Na₄SnS₄ has a 3.25 eV band gap.

For CsBa₂GeS₄Cl, the band gap is 3.33 eV.